{"formula": "NbB2 (293 K)", "source": "experimental", "resistivity [μΩ cm]": 34}
{"formula": "Cu (solid at melting point, 1356 K)", "source": "experimental", "resistivity [μΩ cm]": 10.3}
{"formula": "Co (hcp, 273 K)", "source": "experimental", "resistivity [μΩ cm]": 5.68}
{"formula": "Ni2Si (orthorhombic, approximate)", "source": "experimental", "resistivity [μΩ cm]": 25}
{"formula": "Re (P63/mmc, hcp (A3))", "source": "experimental", "resistivity [μΩ cm]": 17.3}
{"formula": "Mg (400 K)", "source": "experimental", "resistivity [μΩ cm]": 6.19}
{"formula": "Fe78Si9B13 (amorphous)", "source": "experimental", "resistivity [μΩ cm]": 132}
{"formula": "Al73Mn27 (T-phase, 298 K)", "source": "experimental", "resistivity [μΩ cm]": 5080}
{"formula": "Cd (hcp, 273 K)", "source": "experimental", "resistivity [μΩ cm]": 6.67}
{"formula": "Mo (Im-3m, bcc, 293 K)", "source": "experimental", "resistivity [μΩ cm]": 5}
{"formula": "Ni (Fm-3m, fcc, 293 K)", "source": "experimental", "resistivity [μΩ cm]": 6.8}
{"formula": "GdSi2 (293 K)", "source": "experimental", "resistivity [μΩ cm]": 263}
{"formula": "Zn (conductivity, 293 K)", "source": "experimental", "resistivity [μΩ cm]": 6.06}
{"formula": "Mo2Ti2AlC3 (ceramic, conductivity, 99% dense, 600 K)", "source": "experimental", "resistivity [μΩ cm]": 263}
{"formula": "GdB6 (CaB6 type)", "source": "experimental", "resistivity [μΩ cm]": 44.7}
{"formula": "Ni3B", "source": "experimental", "resistivity [μΩ cm]": 25.5}
{"formula": "Cu (film, 1 um thick film, 298 K)", "source": "experimental", "resistivity [μΩ cm]": 1.76}
{"formula": "La1.8Sr0.2CuO4 (along c, 300 K)", "source": "experimental", "resistivity [μΩ cm]": 80000}
{"formula": "Be (residual resistivity ratio 15.5, in the basal plane, 900 K)", "source": "experimental", "resistivity [μΩ cm]": 23.9}
{"formula": "VN (cubic)", "source": "experimental", "resistivity [μΩ cm]": 86}
{"formula": "Au0.087Pd0.913 (15 wt% Au, 400 K)", "source": "experimental", "resistivity [μΩ cm]": 19.61}
{"formula": "W (2273 K)", "source": "experimental", "resistivity [μΩ cm]": 65.94}
{"formula": "MnAs (323 K)", "source": "experimental", "resistivity [μΩ cm]": 670}
{"formula": "Pt (99.9% pure, annealed, residual resistivity ratio 34, 1100 K)", "source": "experimental", "resistivity [μΩ cm]": 38.89}
{"formula": "Rh (Fm-3m, fcc)", "source": "experimental", "resistivity [μΩ cm]": 4.301}
{"formula": "Sn (along a, 298 K)", "source": "experimental", "resistivity [μΩ cm]": 10}
{"formula": "Al (99% Al, 291 K)", "source": "experimental", "resistivity [μΩ cm]": 2.94}
{"formula": "Ta5Ge3", "source": "experimental", "resistivity [μΩ cm]": 159.9}
{"formula": "Cu0.9513Zn0.0487 (350 K)", "source": "experimental", "resistivity [μΩ cm]": 3.33}
{"formula": "La4Ni3O10 (total electrical conductivity, 973 K)", "source": "experimental", "resistivity [μΩ cm]": 10500}
{"formula": "U (orthorhombic, along [100], 273 K)", "source": "experimental", "resistivity [μΩ cm]": 39.4}
{"formula": "Cu0.879Au0.121 (400 K)", "source": "experimental", "resistivity [μΩ cm]": 7.99}